For Ag₇PbP₃S₁₂, the band gap is 2.09 eV. Consider TlPbI₃, which has a band gap of approximately 2.3 eV.